RuSb2 is known to have a bandgap of around 0.3 eV. Ba4In8Sb16 is known to have a bandgap of approximately 0.1 eV.